Reported measurements

Li0.5Fe2.5O4 (inverse spinel, approximate value, 298 K) was studied experimentally, and its thermal conductivity equals 6.3 W/(m K).